Values from experiment

## BiOCl (powder, solvothermal powder)
Lab-measured results
optical gap: 3.07 eV

## AlN (P63mc, wurtzite, absorption edge kink, E perpendicular to c, possibly excitonic, optical absorption, in the basal plane, 298 K)
Lab-measured results
optical gap: 5.88 eV

## EuS (Fm-3m, film, NaCl type, approximate, film about 100 nm thick, optical absorption edge, 300 K)
Lab-measured results
optical gap: 1.7 eV

## TiO2 (amorphous, direct transition)
Lab-measured results
optical gap: 3.8 eV